- CoSb3 (2.2e+17 carriers per cm³, skutterudite, n-type, undoped, 298 K): Seebeck coefficient (measured) -170 μV/K
- Ti (1000 K): Seebeck coefficient (measured) -3.1 μV/K
- YGe2: Seebeck coefficient (measured) 0.8 μV/K
- ThC (approximate value): Seebeck coefficient (measured) -15 μV/K
- Cr (1500 K): Seebeck coefficient (measured) 5.7 μV/K
- Pt (older Pb reference scale, 1000 K): Seebeck coefficient (measured) -17.86 μV/K
- PbTe (polycrystal, 5.1e+18 carriers per cm³, p-type, Ag-doped, spark plasma sintered, 100 nm to 1 um grains, 95% dense, 298 K): Seebeck coefficient (measured) 198 μV/K
- Rh (873.1 K): Seebeck coefficient (measured) -1.27 μV/K
- W (1000 K): Seebeck coefficient (measured) 19.8 μV/K
- ZnO (film, 6.8e+19 carriers per cm³, Al-doped, n-type, on Al2O3 (001), carrier density at 300 K, 573 K): Seebeck coefficient (measured) -29.61 μV/K
- Sr2ScCoPO3 (298 K): Seebeck coefficient (measured) -12 μV/K
- Sb (polycrystal, rhombohedral, 800 K): Seebeck coefficient (measured) 27 μV/K